Values from experiment

- W (sublimation enthalpy): cohesive energy (measured) 829 kJ/mol
- Er (atomization enthalpy at 298 K, not 0 K, 298 K): cohesive energy (measured) 316.4 kJ/mol